UO2.00 (500 g load) was studied experimentally, and its Knoop hardness equals 640 kgf/mm².
ZnS was studied experimentally, and its Knoop hardness equals 180 kgf/mm².
As measured, CaCO3 (calcite, 25 g load) is found to have a Knoop hardness of 135 kgf/mm².
As measured, ZnSe (50 g load) is found to have a Knoop hardness of 130 kgf/mm².
MoS2 ((001) face, hexagonal, on basal plane) was studied experimentally, and its Knoop hardness equals 60 kgf/mm².
As measured, Fe (Im-3m, (001) face, bcc, along [100]) is found to have a Knoop hardness of 229 kgf/mm².
ZnSe (sphalerite, CVD material) was studied experimentally, and its Knoop hardness equals 137 kgf/mm².
As measured, B (crystalline boron, approximate value) is found to have a Knoop hardness of 3300 kgf/mm².
HfO2 (monoclinic) was studied experimentally, and its Knoop hardness equals 900 kgf/mm².
TiC (Fm-3m, NaCl type, load 0.1 kgf) was studied experimentally, and its Knoop hardness equals 2470 kgf/mm².
NbB2 (100 g load, 294 K) was studied experimentally, and its Knoop hardness equals 2500 kgf/mm².
As measured, AlAs (F-43m, zincblende, 300 K) is found to have a Knoop hardness of 481 kgf/mm².
Al2O3 (sapphire, random orientation, indentation measured after aluminizing, reads lower than conventional method) was studied experimentally, and its Knoop hardness equals 1690 kgf/mm².
GeS3 (amorphous) was studied experimentally, and its Knoop hardness equals 130 kgf/mm².
MnSe ((110) face, along [1-10]) was studied experimentally, and its Knoop hardness equals 48 kgf/mm².
As measured, ZrN (Fm-3m, rock-salt (B1)) is found to have a Knoop hardness of 1510 kgf/mm².
As measured, Al2O3 (α (sapphire), 100 g load) is found to have a Knoop hardness of 2200 kgf/mm².
As measured, BN (cubic, 298 K) is found to have a Knoop hardness of 4500 kgf/mm².
As measured, CdS (25 g load, along c) is found to have a Knoop hardness of 122 kgf/mm².
KCl (200 g load, along <110>) was studied experimentally, and its Knoop hardness equals 7.2 kgf/mm².
Si (298 K) was studied experimentally, and its Knoop hardness equals 1100 kgf/mm².
Al2O3 was studied experimentally, and its Knoop hardness equals 2000 kgf/mm².
As measured, TiN (cubic) is found to have a Knoop hardness of 1770 kgf/mm².
ZrB2 (ceramic, HK0.1, density above 95%, 873 K) was studied experimentally, and its Knoop hardness equals 900 kgf/mm².
As measured, CaF2 (ceramic, hot pressed) is found to have a Knoop hardness of 200 kgf/mm².
Si ((112) face, 25 g load) was studied experimentally, and its Knoop hardness equals 1330 kgf/mm².
As measured, CsBr is found to have a Knoop hardness of 18 kgf/mm².
Al2O3 (100 g load, fused alumina, 99.27% Al2O3) was studied experimentally, and its Knoop hardness equals 2000 kgf/mm².
As measured, Si (100 g load) is found to have a Knoop hardness of 1015 kgf/mm².
As measured, C (diamond, abrasive grain) is found to have a Knoop hardness of 7000 kgf/mm².
As measured, Y3Al5O12 (Ia-3d, garnet, 300 K) is found to have a Knoop hardness of 1215 kgf/mm².
As measured, ZrC ((001) face, along [100], 298 K) is found to have a Knoop hardness of 1980 kgf/mm².